[lab-measured] MgSiO3 (R-3, akimotoite (ilmenite type), 298 K): unit cell = a = 4.746 Å, c = 13.511 Å
[lab-measured] Hf(OH)2SO4(H2O): unit cell = a = 6.465 Å, b = 12.448 Å
[lab-measured] Be2SiO4 (phenacite): unit cell = a = 12.4 Å, c = 8.24 Å
[lab-measured] Pb6(TeO3)5(SO3S) (hexagonal): unit cell = a = 10.249 Å
[lab-measured] NaAlSi3O8 (low albite): unit cell = a = 8.138 Å, b = 12.789 Å, c = 7.156 Å
[lab-measured] PbTiS3 (tetragonal): unit cell = c = 11.75 Å
[lab-measured] Nd (α, hexagonal): unit cell = a = 3.659 Å, c = 11.799 Å
[lab-measured] YFe2O4 (polycrystal, triclinic, stoichiometric, distorted hexagonal cell, gamma 120.62 deg, 77 K): unit cell = a = 3.574 Å, b = 3.54 Å, c = 24.505 Å
[lab-measured] KPb2Cl5 (monoclinic): unit cell = c = 12.474 Å
[lab-measured] Sr21Ga3N17 (monoclinic): unit cell = a = 6.62 Å, b = 6.48 Å, c = 20.06 Å
[lab-measured] La2CuO4 (orthorhombic): unit cell = a = 5.375 Å, b = 13.156 Å, c = 5.409 Å
[lab-measured] Cu0.02Cd0.98TiO3 (R-3, powder, ilmenite): unit cell = a = 5.238 Å, c = 14.813 Å
[lab-measured] MoB (δ, tetragonal): unit cell = a = 3.11 Å
[lab-measured] EuEr2S4 (CaFe2O4 type): unit cell = c = 3.939 Å
[lab-measured] MnO2 (ε, hexagonal): unit cell = a = 2.8 Å, c = 4.45 Å
[lab-measured] Ni5P4 (P63mc, Ni5P4 type, annealed at 700 C, with NiP2): unit cell = a = 6.794 Å
[lab-measured] SnO2 (P42/mnm, rutile, low temperature): unit cell = a = 4.737 Å, c = 3.186 Å
[lab-measured] CeIr2 (Fd-3m, C15 Cu2Mg type): unit cell = a = 7.571 Å
[lab-measured] YbCe2S4 (I-43d, Th3P4 type): unit cell = a = 8.589 Å
[lab-measured] Rb2Mo6Se6 (P63/m): unit cell = c = 4.49 Å
[lab-measured] Ce4.2Co3Pu2.8 (cubic cell, approximate composition, Ce-poor limit): unit cell = a = 13.46 Å
[lab-measured] Mn (P4332, A13): unit cell = a = 6.302 Å
[lab-measured] Pb10(GeO4)4(SO4)2 (P63/m, apatite): unit cell = a = 10.058 Å, c = 7.416 Å
[lab-measured] GeO2 (quartz): unit cell = a = 4.98 Å